## Bi0.1Pb0.9Yb0.1Ti0.9O3 (ceramic)
Experimental results
piezoelectric coefficient d33: 18 pC/N

## BaTiO3 (ceramic, tetragonal perovskite, poled ceramic)
Experimental results
piezoelectric coefficient d33: 190 pC/N

## Pb(Mg0.3333Nb0.6667)0.67Ti0.33O3 (rhombohedral perovskite, 3m, single-domain, principal axes of 3m, 298 K)
Experimental results
piezoelectric coefficient d33: 190 pC/N

## K0.4608Na0.4992Li0.04Nb0.85Ta0.15O3 (ceramic)
Experimental results
piezoelectric coefficient d33: 186 pC/N

## BaTiO3 (longitudinal coefficient)
Experimental results
piezoelectric coefficient d33: 100 pC/N

## K0.472625Na0.472625Li0.04975Ba0.005Nb0.94525Sb0.04975Ti0.005O3 (ceramic)
Experimental results
piezoelectric coefficient d33: 209 pC/N

## Bi0.5K0.5TiO3 (tetragonal)
Experimental results
piezoelectric coefficient d33: 70 pC/N

## ZnO (hexagonal)
Experimental results
piezoelectric coefficient d33: 12 pC/N

## Ca5(PO4)3(OH) (film, 500 nm nanocrystalline film on silicon, not deliberately poled)
Experimental results
piezoelectric coefficient d33: 16 pC/N

## Bi3.2473Nd0.7494Ti2.99V0.01O12 (ceramic, hot-forged, grain-oriented, poled)
Experimental results
piezoelectric coefficient d33: 28 pC/N

## AgGaGe2S2Se4 (effective coefficient, 302 K)
Experimental results
piezoelectric coefficient d33: 16 pC/N

## ZnS (hexagonal 6 mm, 298 K)
Experimental results
piezoelectric coefficient d33: 3.2 pC/N